As measured, Mo (polycrystal, 1 mm cold-rolled sheet after annealing at 1300-1700 C, 298 K) is found to have a Vickers hardness of 1.6 GPa.
As measured, B4.55C (polycrystal, rhombohedral, load 200 gf) is found to have a Vickers hardness of 33.8 GPa.
U (α) was studied experimentally, and its Vickers hardness equals 1.96 GPa.
As measured, HfO2 is found to have a Vickers hardness of 7.64 GPa.
As measured, (ZrO2)0.97(Y2O3)0.03 (ceramic, tetragonal, 99.6% dense, grain size 1.19 um, traces of cubic phase) is found to have a Vickers hardness of 11 GPa.
As measured, Si ((110) face, load 50 gf, 298 K) is found to have a Vickers hardness of 11.3 GPa.
As measured, Ti2AlC is found to have a Vickers hardness of 5.55 GPa.
As measured, Bi0.5Sb1.5Te3 (polycrystal, ball milled, spark plasma sintered, grain size about 63 um) is found to have a Vickers hardness of 0.57 GPa.
ZrB2 (ceramic, 98% dense, 298 K) was studied experimentally, and its Vickers hardness equals 14.5 GPa.
Cu4Al3 (ζ, load-independent, from 0.5-49 N load series) was studied experimentally, and its Vickers hardness equals 5.93 GPa.
Al (Fm-3m, A1, soft-annealed) was studied experimentally, and its Vickers hardness equals 0.2 GPa.
As measured, Ti (load 2 N) is found to have a Vickers hardness of 2.6 GPa.
As measured, ZrP2O7 (ceramic, about 96% dense, pressureless sintered) is found to have a Vickers hardness of 4.5 GPa.
As measured, Al2O3 (ceramic, 2.5 kg load) is found to have a Vickers hardness of 18.2 GPa.
As measured, Ti3Al0.8Si0.2Sn0.2C2 (ceramic, 4.9 N load, hot-pressed, essentially fully dense) is found to have a Vickers hardness of 6.4 GPa.
Fe (Im-3m, bcc, Meyer hardness, 1.08 HV) was studied experimentally, and its Vickers hardness equals 1.512 GPa.